{"formula": "Cs2IN3 (P4/mmm)", "source": "lab-measured", "unit cell": "a = 4.6 Å, c = 8.55 Å"}
{"formula": "NiP2 (NiP2 type, monoclinic)", "source": "lab-measured", "unit cell": "a = 6.37 Å"}
{"formula": "(La0.20Sm0.20Dy0.21Er0.20Nd0.19)2O3 (powder, B-type (monoclinic, Sm2O3 type), after high-temperature XRD experiments, 298 K)", "source": "lab-measured", "unit cell": "a = 14.24 Å, b = 3.61 Å, c = 8.85 Å"}
{"formula": "Ni3Sn (P63/mmc, Mg3Cd type, LT, annealed at 700 °C, in Ni-P-Sn multiphase sample)", "source": "lab-measured", "unit cell": "c = 4.25 Å"}
{"formula": "CeOBr", "source": "lab-measured", "unit cell": "a = 4.14 Å, c = 7.49 Å"}
{"formula": "FeVO4 (CrVO4-type (FeVO4-II))", "source": "lab-measured", "unit cell": "a = 5.63 Å, b = 8.27 Å, c = 6.11 Å"}
{"formula": "Ni (Fm-3m, fcc)", "source": "lab-measured", "unit cell": "a = 3.51 Å"}
{"formula": "TmPO4 (I41/amd, zircon)", "source": "lab-measured", "unit cell": "a = 6.85 Å, c = 5.99 Å"}
{"formula": "K4Na12Be8Si28O72(H2O)18 (lovdarite)", "source": "lab-measured", "unit cell": "a = 39.58 Å, b = 6.93 Å, c = 7.15 Å"}
{"formula": "K4Sn3Se8 (orthorhombic)", "source": "lab-measured", "unit cell": "b = 8.19 Å"}
{"formula": "SnNi2.87Te2 (hexagonal)", "source": "lab-measured", "unit cell": "a = 4 Å, c = 15.82 Å"}
{"formula": "Na9(SiW9O34H)(H2O)23", "source": "lab-measured", "unit cell": "a = 13.17 Å, b = 12.61 Å, c = 18.35 Å"}
{"formula": "NiAl (Pm-3m, powder, B2, mechanically alloyed from Ni-40Al-5Nb-5C, coexisting with NbC, probably Ni-rich)", "source": "lab-measured", "unit cell": "a = 2.87 Å"}
{"formula": "SmFe10SiC0.5 (I41/amd, BaCd11 type)", "source": "lab-measured", "unit cell": "a = 10.03 Å, c = 6.54 Å"}
{"formula": "Sr (P63/mmc, β, hcp)", "source": "lab-measured", "unit cell": "a = 4.32 Å, c = 7.06 Å"}
{"formula": "Fe2O3 (α, 298 K)", "source": "lab-measured", "unit cell": "a = 5.03 Å, c = 13.75 Å"}
{"formula": "Ca4Al2C0.5O8(H2O)12 (AFm)", "source": "lab-measured", "unit cell": "a = 5.77 Å, c = 49.16 Å"}
{"formula": "Bi5TiNbWO15 (I4/mmm, Aurivillius m=1.5, tetragonal)", "source": "lab-measured", "unit cell": "a = 3.83 Å, c = 20.97 Å"}
{"formula": "Ti0.5W0.5 (Im-3m, bcc)", "source": "lab-measured", "unit cell": "a = 3.18 Å"}
{"formula": "V3B4 (orthorhombic)", "source": "lab-measured", "unit cell": "a = 3.03 Å, b = 13.18 Å, c = 2.99 Å"}
{"formula": "Ag3PO4 (P-43n, H2_1 type)", "source": "lab-measured", "unit cell": "a = 6.01 Å"}
{"formula": "CuGa5Se8 (F-43m, film, sphalerite, cubic sphalerite subcell, spray pyrolysis)", "source": "lab-measured", "unit cell": "a = 5.6 Å"}
{"formula": "Dy(NO3)3(H2O)6", "source": "lab-measured", "unit cell": "a = 6.7 Å, b = 9.05 Å, c = 11.54 Å"}
{"formula": "NaH (Fm-3m, rocksalt)", "source": "lab-measured", "unit cell": "a = 4.87 Å"}